Values from experiment

- YBa2Cu3O6 (approximate): Néel temperature (experimental) 400 K
- LaFeO3 (Pnma, perovskite): Néel temperature (experimental) 750 K
- SrFeO3 (cubic perovskite, helical order propagating along [111]): Néel temperature (experimental) 134 K
- CsCuCl3 (P6122, incommensurate 120-degree spin helix): Néel temperature (experimental) 10.65 K
- Nd2CuO4: Néel temperature (experimental) 276 K
- GdIn3: Néel temperature (experimental) 45 K
- KCoF3: Néel temperature (experimental) 119.25 K
- CeNiGe3: Néel temperature (experimental) 5.5 K
- CeCoGe3 (I4mm, polycrystal, BaNiSn3 type, highest of successive transitions): Néel temperature (experimental) 21 K
- CeNi2As2 (LT): Néel temperature (experimental) 5.2 K
- PrBa2Cu3O7 (ordering of Cu(2) sublattice, for Cu): Néel temperature (experimental) 285 K
- Tm0.53Lu0.47: Néel temperature (experimental) 38 K
- CeAl3: Néel temperature (experimental) 1.2 K
- Tb0.8Y0.2Sb (approximate): Néel temperature (experimental) 9.9 K
- UFeO4 (onset of antiferromagnetic order; further magnetic transition at 42 K): Néel temperature (experimental) 55 K
- BaMnO3 (9H, approximate): Néel temperature (experimental) 350 K